In the laboratory, ScCl3 (298 K) shows a formation enthalpy of -944 kJ/mol. According to lab measurements, OsO4 (298 K) has a formation enthalpy of -391 kJ/mol. In the laboratory, TiF3 (298 K) shows a formation enthalpy of -1440 kJ/mol. According to lab measurements, V3Ge (cubic, 298 K) has a formation enthalpy of -141 kJ/mol.